Experiments find that Cu (polycrystal, electrodeposited, acid sulfate bath without additives, coarse columnar) has a density of 8.922 g/cm³. Experiments find that Ga3As2S3Te3 has a density of 4.59 g/cm³. Experiments find that Li0.5Fe2.5O4 (Fd-3m, spinel, 293 K) has a density of 4.75 g/cm³. Experiments find that CaWO4 (scheelite) has a density of 6.062 g/cm³. Experiment gives PuF3 (hexagonal, 298 K) a density of 9.33 g/cm³. Experiments find that VN0.72 (Fm-3m, powder, rock salt (B1), γ) has a density of 6.066 g/cm³. Experiments find that Ca5Si2O7(CO3)2 (tilleyite) has a density of 2.84 g/cm³. Experiments find that Ce4GaSbS9 (orthorhombic, X-ray density) has a density of 4.831 g/cm³. Experiments find that CuAlSnS4 (α, cubic) has a density of 4.08 g/cm³. Experiment gives Cs2Mo6Se6 (X-ray density) a density of 6.15 g/cm³. Experiment gives K2NaZnB5O10 (C2/c, X-ray density) a density of 2.663 g/cm³. Experiment gives S4N4 a density of 2.2 g/cm³. Experiment gives Sb2Bi (specific gravity of Bi-Sb alloy, 282.85 K) a density of 7.864 g/cm³. Experiments find that Pb2MoO5 has a density of 7.1 g/cm³. Experiments find that Ni2SiO4 (Pnma, olivine, from X-ray cell) has a density of 4.921 g/cm³. Experiments find that Fe (polycrystal, commercially pure ingot iron, about 99.9%) has a density of 7.866 g/cm³. Experiment gives PbSe (Fm-3m, cubic) a density of 8.1 g/cm³. Experiment gives CdMoTeO6 (orthorhombic, directly measured density) a density of 5.5 g/cm³. Experiment gives CsSnCl3 (P21/c, monoclinic, directly measured density) a density of 3.45 g/cm³. Experiment gives LiBH4 (Pnma, polycrystal, orthorhombic, X-ray density from lattice parameters, 298 K) a density of 0.667 g/cm³. Experiments find that CdSe (P63mc, wurtzite) has a density of 5.68 g/cm³. Experiment gives CrBr3 a density of 4.63 g/cm³. Experiments find that Yb2O3 has a density of 9.215 g/cm³. Experiments find that ZnS (cubic) has a density of 4.102 g/cm³.